K2Hg3Sn2S8 possesses a band gap of 2.4 eV. HgCr2S4 (Eg = 1.4 eV) is a semiconductor.